The bandgap is 2.59 eV for Li4CdSn2S7 and 3.13 eV for AgAlS2.